compound	density (lab-measured) [g/cm³]
FeAsS (arsenopyrite, specific gravity)	6.1
Y2Se3 (orthorhombic)	5.13